Researchers measured Mg3Si4O10(OH)2 (talc 2M1, 298 K) and found that its unit cell is a = 5.287 Å, b = 9.158 Å, c = 18.95 Å.
Researchers measured BaZr0.9Y0.1O3 (cubic perovskite, oxygen-deficient O3-y, 298 K) and found that its unit cell is a = 4.195 Å.
When Sr2FeMnO5 (Pm-3m, cubic, disordered oxygen vacancies) is measured, the unit cell is a = 3.893 Å.
Researchers measured Ni5Cd21 (γ-brass) and found that its unit cell is a = 9.781 Å.
Researchers measured Ni(OH)N3 (P-3m1, C6 type, disordered layer structure) and found that its unit cell is a = 3.12 Å, c = 7.2 Å.
When NaErO2 (R-3m, α-NaFeO2 type) is measured, the unit cell is a = 3.377 Å, c = 16.573 Å.
When PdSb2 (Pa-3, C2 (pyrite type)) is measured, the unit cell is a = 6.46 Å.
When Al0.68Sc0.32N (P63mc, film, wurtzite, epitaxial film on sapphire, after high-temperature annealing, 298 K) is measured, the unit cell is a = 3.267 Å, c = 4.997 Å.
When Sr2Fe0.95V0.05MoO6 (I4/m, powder, tetragonal double perovskite, 300 K) is measured, the unit cell is a = 5.572 Å, c = 7.897 Å.
Researchers measured Fe2O3 (γ, defect spinel) and found that its unit cell is a = 8.33 Å.
When Pt3Fe (Pm-3m, L1_2) is measured, the unit cell is a = 3.871 Å.
Researchers measured LaHg3 (hexagonal) and found that its unit cell is c = 4.951 Å.
When Na7Al(CO3)2(HCO3)2F4 (barentsite) is measured, the unit cell is a = 6.472 Å, b = 6.735 Å, c = 8.806 Å.
When SmAlO3 (orthorhombic) is measured, the unit cell is a = 5.291 Å, b = 5.29 Å, c = 7.474 Å.
When La0.6Sr0.4FeO2.830 (powder, air-quenched from 1300 C, nearly cubic, hexagonal axes, 298 K) is measured, the unit cell is a = 5.531 Å, c = 13.557 Å.
Researchers measured YbSe2 (P4/nmm, Cu2Sb type) and found that its unit cell is a = 3.97 Å, c = 8.151 Å.
When Mn (P4132, β, cubic (A13), 298 K) is measured, the unit cell is a = 6.315 Å.
Researchers measured Te (A8, 293 K) and found that its unit cell is a = 4.457 Å, c = 5.929 Å.
When CuSm3GeS7 (hexagonal) is measured, the unit cell is c = 5.771 Å.
Researchers measured BaCs4(PO3)6 and found that its unit cell is a = 11.541 Å, c = 9.112 Å.
When BaAl2O4 (P6322) is measured, the unit cell is c = 8.794 Å.
Researchers measured YbMo2Al4 (I4/mmm, YbMo2Al4 type) and found that its unit cell is a = 6.717 Å, c = 5.312 Å.
Researchers measured Hg0.9W0.1Ba2CuO4.2 and found that its unit cell is a = 3.875 Å, c = 9.45 Å.
Researchers measured RhTe (NiAs type) and found that its unit cell is a = 3.99 Å.
Researchers measured NdFe4B4 (P4/ncc, η, tetragonal) and found that its unit cell is a = 7.09 Å, c = 27.56 Å.
Researchers measured W2B (tetragonal) and found that its unit cell is c = 4.744 Å.
When Cd (P63/mmc, hcp) is measured, the unit cell is a = 2.978 Å, c = 5.617 Å.
When TaS2 (β, hexagonal) is measured, the unit cell is a = 3.35 Å.
When CuAlGeSe4 (tetragonal) is measured, the unit cell is a = 5.566 Å.
When Y3Ga3InCrO12 (Ia-3d, garnet) is measured, the unit cell is a = 12.417 Å.
Researchers measured K2SrCo(NO2)6 (J2_1 or related type, cubic) and found that its unit cell is a = 10.25 Å.
Researchers measured Na3AlP2 (orthorhombic) and found that its unit cell is a = 13.176 Å, b = 6.764 Å, c = 6.065 Å.